Q: What thermal conductivity has been measured for NaCl (236 K)?
A: 7.53 W/(m K).

Task: give the experimental result for Al2O3 (298 K).
Answer: thermal conductivity 36.4 W/(m K)

Task: give the experimental result for Pd (298 K).
Answer: thermal conductivity 70.4 W/(m K)

Task: give the experimental result for Cu (residual resistivity ratio 100, 200 K).
Answer: thermal conductivity 407 W/(m K)

Q: What thermal conductivity has been measured for Na (100 K)?
A: 136 W/(m K).

Task: give the experimental result for U (173 K).
Answer: thermal conductivity 24.3 W/(m K)

Task: give the experimental result for Fe (polycrystal, Armco iron, commercial purity, 1073 K).
Answer: thermal conductivity 29.7 W/(m K)

Task: give the experimental result for SiC (F-43m, ceramic, β).
Answer: thermal conductivity 220 W/(m K)

Q: What thermal conductivity has been measured for U (α, 300 K)?
A: 28 W/(m K).

Q: What thermal conductivity has been measured for ZnO (ceramic, corrected to zero porosity, 873 K)?
A: 6.99 W/(m K).

Task: give the experimental result for Mo (173 K).
Answer: thermal conductivity 138.4 W/(m K)

Task: give the experimental result for Fe2SiO4 (473 K).
Answer: thermal conductivity 3 W/(m K)

Q: What thermal conductivity has been measured for La (polycrystal, 373.2 K)?
A: 14.5 W/(m K).

Q: What thermal conductivity has been measured for Ag (600 K)?
A: 412 W/(m K).

Q: What thermal conductivity has been measured for KGd(WO4)2 (C2/c, undoped, along p (optical indicatrix axis))?
A: 2.5 W/(m K).

Q: What thermal conductivity has been measured for Co (173 K)?
A: 130 W/(m K).

Task: give the experimental result for Y1.8Yb0.2O3 (ceramic).
Answer: thermal conductivity 6.3 W/(m K)

Q: What thermal conductivity has been measured for Co (400 K)?
A: 85.3 W/(m K).

Task: give the experimental result for NaCo2O4 (300 K).
Answer: thermal conductivity 3.9 W/(m K)

Task: give the experimental result for Si (face-centered cubic, 298 K).
Answer: thermal conductivity 126 W/(m K)

Q: What thermal conductivity has been measured for Ir (273 to 373 K)?
A: 147 W/(m K).

Task: give the experimental result for SrMoO4 (tetragonal, along a, 300 K).
Answer: thermal conductivity 4 W/(m K)

Task: give the experimental result for BeO (ceramic, 2173 K).
Answer: thermal conductivity 15.1 W/(m K)

Task: give the experimental result for Y2.7Yb0.3Ga5O12 (Ia-3d, garnet, 10 at% Yb).
Answer: thermal conductivity 3.47 W/(m K)

Q: What thermal conductivity has been measured for Ag (293 K)?
A: 405.8 W/(m K).

Task: give the experimental result for LiNO3 (solid phase).
Answer: thermal conductivity 1.4 W/(m K)

Task: give the experimental result for Cu2GeS3 (high-temperature phase, 300 K).
Answer: thermal conductivity 1.2 W/(m K)

Task: give the experimental result for Pd (600 K).
Answer: thermal conductivity 80 W/(m K)

Q: What thermal conductivity has been measured for TiO2 (ceramic, dense, fine-grained, typical value, 773 K)?
A: 4.5 W/(m K).

Q: What thermal conductivity has been measured for CoAs3 (Im-3, polycrystal, skutterudite, 298 K)?
A: 14.5 W/(m K).

Task: give the experimental result for Al2O3 (commercial packaging insulator).
Answer: thermal conductivity 24 W/(m K)

Q: What thermal conductivity has been measured for Se?
A: 3 W/(m K).